Measured properties

Task: give the experimental result for Th (atomization enthalpy at 298 K, 298 K).
Answer: cohesive energy 137 kcal/mol

Q: What cohesive energy has been measured for SnI2 (298 K)?
A: 168 kcal/mol.

Q: What cohesive energy has been measured for SrF2?
A: 368 kcal/mol.

Q: What cohesive energy has been measured for Ta (heat of atomization)?
A: 187 kcal/mol.

Task: give the experimental result for Nd (P63/mmc, dhcp, heat of sublimation at 25 C, 298 K).
Answer: cohesive energy 79 kcal/mol

Q: What cohesive energy has been measured for PbO2 (P42/mnm, rutile)?
A: 232 kcal/mol.

Task: give the experimental result for K (sublimation energy of the metal).
Answer: cohesive energy 22 kcal/mol

Q: What cohesive energy has been measured for BaSe (298 K)?
A: 191 kcal/mol.

Task: give the experimental result for Al (heat of sublimation to free atoms, 298 K).
Answer: cohesive energy 74 kcal/mol

Task: give the experimental result for ScAs (six-coordinate structure).
Answer: cohesive energy 227 kcal/mol

Task: give the experimental result for Zn (heat of sublimation at 25 C, 298 K).
Answer: cohesive energy 31 kcal/mol

Task: give the experimental result for GaSb (ZnS type, atomization enthalpy at 298 K, 298 K).
Answer: cohesive energy 134 kcal/mol

Q: What cohesive energy has been measured for W (heat of atomization)?
A: 202 kcal/mol.

Task: give the experimental result for Rh (enthalpy of atomization at 298 K, 298 K).
Answer: cohesive energy 133 kcal/mol

Q: What cohesive energy has been measured for Li (atomisation enthalpy at 298 K, 298 K)?
A: 37 kcal/mol.

Q: What cohesive energy has been measured for K (298 K)?
A: 21 kcal/mol.

Task: give the experimental result for K (sublimation enthalpy at room temperature, 298 K).
Answer: cohesive energy 20 kcal/mol

Q: What cohesive energy has been measured for CsI?
A: 126 kcal/mol.

Task: give the experimental result for Na (sublimation enthalpy at 298 K, 298 K).
Answer: cohesive energy 26 kcal/mol

Q: What cohesive energy has been measured for U (sublimation enthalpy at 298 K, 298 K)?
A: 128 kcal/mol.

Q: What cohesive energy has been measured for MnCl2?
A: 240 kcal/mol.

Q: What cohesive energy has been measured for SrCl2?
A: 296 kcal/mol.

Task: give the experimental result for Ca (enthalpy of atomization at 298 K, 298 K).
Answer: cohesive energy 43 kcal/mol

Task: give the experimental result for Rh (fcc, heat of evaporation at 25 C, 298 K).
Answer: cohesive energy 133 kcal/mol

Q: What cohesive energy has been measured for K (heat of sublimation, 0 K)?
A: 22 kcal/mol.

Q: What cohesive energy has been measured for K (Im-3m, bcc, heat of sublimation)?
A: 22 kcal/mol.

Q: What cohesive energy has been measured for SiC (four-coordinate structure)?
A: 295 kcal/mol.